Measured properties

formula, source, Schottky barrier for holes [eV]
"InAs (Fermi level above valence maximum at interface, from Schottky barrier data, with Au)", measured, 0.47
"C (Fd-3m, (111) face, diamond, B-doped type IIb, vacuum annealed (1x1) surface, with Au)", measured, 1.3
"GaP (interface Fermi level relative to valence band maximum, with Au)", measured, 0.94
"Si (p-type, with Al)", measured, 0.48